For Tl₂SnSe₃, $E_g$ = 1.3 eV. The band gap of InTl is 0 eV, as it is metallic.